By experiment, one obtains for K (value at 0 K, from heat capacity, calorimetric, 0 K) a Debye temperature of 90.6 K. By experiment, one obtains for Ge (from specific heat at half the Dulong-Petit value, calorimetric) a Debye temperature of 350 K. By experiment, one obtains for CsCl (elastic) a Debye temperature of 159 K. By experiment, one obtains for Y2O2Bi (I4/mmm, polycrystal, nominal x = 1.6 sample, low-temperature fit, calorimetric) a Debye temperature of 256 K. By experiment, one obtains for Fe (from T^3 term below 20 K, calorimetric) a Debye temperature of 462 K. Measurements on Hf (295 K) yield a Debye temperature of 210 K. By experiment, one obtains for Ho (used for Debye-Waller correction, 77 K) a Debye temperature of 192 K. By experiment, one obtains for B (0 K) a Debye temperature of 1315 K. By experiment, one obtains for YBa2Cu3O6.9 (calorimetric) a Debye temperature of 340 K. Measurements on Zr (calorimetric, 5 K) yield a Debye temperature of 290 K. Measurements on CuBr (300 K) yield a Debye temperature of 207 K. By experiment, one obtains for Fe (high-T fit to heat capacity near half the Debye temperature, calorimetric) a Debye temperature of 420 K. By experiment, one obtains for Pu (monoclinic, low-temperature value) a Debye temperature of 150 K. By experiment, one obtains for Cr (from data between half the Debye temperature and the Debye temperature, calorimetric) a Debye temperature of 450 K. Measurements on RbBr (elastic) yield a Debye temperature of 129 K. Measurements on Mo (effective bulk value, high-energy LEED limit, diffraction) yield a Debye temperature of 380 K. By experiment, one obtains for Au (fit where Cv is about half the Dulong-Petit value, calorimetric) a Debye temperature of 170 K. Measurements on Nb (from measured elastic constants by VRH averaging, elastic) yield a Debye temperature of 268 K. By experiment, one obtains for Te (mostly from very low temperature heat capacity, calorimetric) a Debye temperature of 153 K. By experiment, one obtains for Hf (calorimetric, 18.48 K) a Debye temperature of 208 K. By experiment, one obtains for VN0.82 (nitrogen-deficient VN, 45 at.% N, traces of C) a Debye temperature of 546 K. Measurements on KCl yield a Debye temperature of 231 K. Measurements on Be (from data between half the Debye temperature and the Debye temperature, calorimetric) yield a Debye temperature of 1000 K. By experiment, one obtains for LiF (Fm-3m, NaCl structure, from elastic constants, zero pressure, elastic) a Debye temperature of 697.4 K.